Experiments find that Ba3Al3P5 (rhombohedral, 200 K) has a density of 3.624 g/cm³.
Experiments find that Np (γ, cubic, 873 K) has a density of 18 g/cm³.